CeFe4P12 (Im-3, polycrystal, 1.4e+19 carriers per cm³, filled skutterudite, p-type, hot-pressed, 99% dense, approximate) | experimental | hole mobility 25 cm²/(V s)